[experimental] PtO (298 K): formation enthalpy = -71.2 kJ/mol
[experimental] Bi2Se3O9 (polycrystal, 298.15 K): formation enthalpy = -1389.9 kJ/mol
[experimental] Ni(NO3)2(H2O)6 (298 K): formation enthalpy = -2223 kJ/mol
[experimental] MgBr2 (298 K): formation enthalpy = -524 kJ/mol
[experimental] CsBr (cubic): formation enthalpy = -392 kJ/mol
[experimental] Sr3(AsO4)2 (298 K): formation enthalpy = -3317.1 kJ/mol
[experimental] Hg2GeSe3 (298 K): formation enthalpy = -151.2 kJ/mol
[experimental] KH (298 K): formation enthalpy = -57.79 kJ/mol
[experimental] SbF3 (298 K): formation enthalpy = -915.9 kJ/mol
[experimental] Ca4Ti3O10 (298 K): formation enthalpy = -5664.7 kJ/mol
[experimental] Ga2O (298 K): formation enthalpy = -347.5 kJ/mol
[experimental] Pt(NH3)4Cl2: formation enthalpy = -725.5 kJ/mol
[experimental] MgNH4AsO4(H2O)6 (orthorhombic): formation enthalpy = -3326 kJ/mol
[experimental] VI3 (298 K): formation enthalpy = -270.7 kJ/mol
[experimental] TaB2 (298 K): formation enthalpy = -209.2 kJ/mol
[experimental] ZnSe (α, 298.15 K): formation enthalpy = -164.5 kJ/mol
[experimental] LiBr(H2O)2: formation enthalpy = -963 kJ/mol
[experimental] CeNi5 (CaCu5 type): formation enthalpy = -199 kJ/mol
[experimental] NaH2PO2 (298 K): formation enthalpy = -839 kJ/mol
[experimental] CuAl2O4 (298 K): formation enthalpy = -1823 kJ/mol
[experimental] SrO: formation enthalpy = -589.5 kJ/mol
[experimental] AlCl3 (C2/m, monoclinic, D0_15 type, 298 K): formation enthalpy = -705.5 kJ/mol
[experimental] ZnS (F-43m, sphalerite, 298 K): formation enthalpy = -201 kJ/mol
[experimental] NaCa2Mg5AlSi7O22(OH)2 (C2/m, edenite, 298 K): formation enthalpy = -12581 kJ/mol
[experimental] UO3 (β): formation enthalpy = -1220 kJ/mol
[experimental] CaH2 (298 K): formation enthalpy = -181.5 kJ/mol
[experimental] ReSi2 (298 K): formation enthalpy = -69.2 kJ/mol
[experimental] RbH (298 K): formation enthalpy = -52.3 kJ/mol
[experimental] SiO2 (cristobalite, 298 K): formation enthalpy = -907.8 kJ/mol
[experimental] V2O3 (karelianite, 298 K): formation enthalpy = -1218.8 kJ/mol
[experimental] LiBr (cubic): formation enthalpy = -350 kJ/mol
[experimental] GaSb (cubic, 298 K): formation enthalpy = -43.9 kJ/mol